Measured properties

Experiment gives CsTiOAsO4 (at 1064 nm, d33, absolute value) a second-harmonic coefficient of 18.1 pm/V.